Measured properties

| composition | unit cell, experimental |
|---|---|
| CuAlO2 (delafossite) | a = 2.86 Å, c = 16.94 Å |
| Na3Sc2(PO4)3 (R-3c, γ, NASICON type) | a = 8.95 Å, c = 22.23 Å |
| LaB6 (Pm-3m, CaB6 type) | a = 4.16 Å |
| Co(H2O)6SnCl6 (J6_1 type) | a = 10.62 Å, c = 10.91 Å |
| MnNi (Im-3m, A2, 1018 K) | a = 2.97 Å |
| K3CrO8 (K3CrO8 type) | a = 6.71 Å, c = 7.62 Å |
| CrSb (P63/mmc, NiAs type, composition may deviate from nominal) | a = 4.11 Å, c = 5.47 Å |
| LiZnPO4(H2O) (powder, zeolite ABW type, 298 K) | a = 10.51 Å, b = 8.13 Å, c = 5.03 Å |
| LiCuFeF6 (P42/mnm, rutile) | a = 4.65 Å, c = 3.08 Å |
| Ba(IO3)2(H2O) | a = 9.05 Å, b = 7.99 Å, c = 9.91 Å |
| Bi19.7Co6.2O40 (I23, powder, gamma-Bi2O3 type (bcc), oxygen content nominal, 40-delta with delta undetermined) | a = 10.21 Å |
| Y (P63/mmc, hcp, 298 K) | a = 3.65 Å, c = 5.74 Å |